Experimental results

| formula | transition pressure [GPa], lab-measured |
|---|---|
| InAs (F-43m, zincblende) | 7 |
| InP (F-43m, cF8, F-43m, to InP II (cF8, Fm-3m)) | 11 |
| AgI (I, to III, 378 K) | 0.29 |
| TaAs (I41md, body-centered tetragonal, to hexagonal; structure assigned by first-principles calculation) | 16 |
| H2O (ice VIII, to proton-symmetrised ice X, approximate, 100 K) | 60 |
| GaP (F-43m, zincblende, to beta-Sn structure, on loading) | 22 |
| Sc (from undetermined structure to hP6) | 240 |
| ZrSiO4 (I41/a, scheelite, decomposition to cotunnite-type ZrO2 + stishovite SiO2, 1773 K) | 20 |